Laboratory data

Experiment gives Au (298 K) a heat capacity of 6 cal/(mol K).
Experiment gives P (form listed as P, not P4) a heat capacity of 5.07 cal/(mol K).
Experiments find that NaNH2 (298 K) has a heat capacity of 15.31 cal/(mol K).
Experiments find that Na2SO4(H2O)10 (298 K) has a heat capacity of 140.4 cal/(mol K).